According to lab measurements, DyOs2Si2 (for Dy) has an effective paramagnetic moment of 10.35 μB.